{"formula": "YCo5 (P6/mmm, CaCu5 type, spontaneous polarisation Js, 298 K)", "source": "measured", "saturation magnetisation [T]": 1.06}
{"formula": "Y3Fe5O12 (garnet, commercial microwave garnet)", "source": "measured", "saturation magnetisation [T]": 0.178}
{"formula": "Gd2Co14B (4.2 K)", "source": "measured", "saturation magnetisation [T]": 0.3}
{"formula": "Fe80B20 (amorphous, metallic glass ribbon, saturation induction, 298 K)", "source": "measured", "saturation magnetisation [T]": 1.6}
{"formula": "Fe0.942Si0.058 (polycrystal, 3 wt% Si, 25 um ribbon)", "source": "measured", "saturation magnetisation [T]": 1.97}
{"formula": "SrRuO3 (orthorhombic, 0 K)", "source": "measured", "saturation magnetisation [T]": 0.25}
{"formula": "BaFe12O19 (ceramic, randomly oriented grains, 0% goethite precursor)", "source": "measured", "saturation magnetisation [T]": 0.382}
{"formula": "Fe73Cr5Si10B12 (magnetoelastic ribbon)", "source": "measured", "saturation magnetisation [T]": 1.12}
{"formula": "MnBi (P63/mmc, NiAs type, low-temperature phase, 300 K)", "source": "measured", "saturation magnetisation [T]": 0.754}
{"formula": "SrRuO3", "source": "measured", "saturation magnetisation [T]": 0.2}
{"formula": "Fe (saturation induction, impurities below 0.005%)", "source": "measured", "saturation magnetisation [T]": 2.15}
{"formula": "Fe2O3 (R-3c, hematite (α), approximate, weak moment of canted antiferromagnet, 300 K)", "source": "measured", "saturation magnetisation [T]": 0.0025}
{"formula": "(MnO)0.426(MgO)0.13(Fe2O3)0.444 (ceramic, sintered sphere, extrapolated to infinite field, 298 K)", "source": "measured", "saturation magnetisation [T]": 0.38}
{"formula": "HoFeO3 (orthoferrite, weak net moment of canted antiferromagnet)", "source": "measured", "saturation magnetisation [T]": 0.00917}
{"formula": "MgAl0.8Fe1.2O4 (saturation 4piMs of ferrite sample)", "source": "measured", "saturation magnetisation [T]": 0.0054}
{"formula": "BaMn0.5Zn0.5Fe6O11 (Y-type hexaferrite, 298 K)", "source": "measured", "saturation magnetisation [T]": 0.23}
{"formula": "MnBi (298 K)", "source": "measured", "saturation magnetisation [T]": 0.779}
{"formula": "Ni (0 K)", "source": "measured", "saturation magnetisation [T]": 0.641}
{"formula": "Ba3Co1.5Fe24.5O41 (293 K)", "source": "measured", "saturation magnetisation [T]": 0.352}
{"formula": "Co0.82Ni0.18 (film, hcp)", "source": "measured", "saturation magnetisation [T]": 1.546}
{"formula": "Mn2RuGa (F-43m, film, C1b, film on MgO)", "source": "measured", "saturation magnetisation [T]": 0.093}
{"formula": "BaZn0.75Fe6.25O11 (Y-type hexaferrite, 298 K)", "source": "measured", "saturation magnetisation [T]": 0.24}
{"formula": "Y1.29Ca0.75Sm0.4Lu0.56Fe4.25Ge0.75O12 (film, garnet, 2.32 um LPE film on Gd3Ga5O12, nominal rare-earth content from melt)", "source": "measured", "saturation magnetisation [T]": 0.0518}
{"formula": "PtMnSb (bulk value, approximate)", "source": "measured", "saturation magnetisation [T]": 0.691}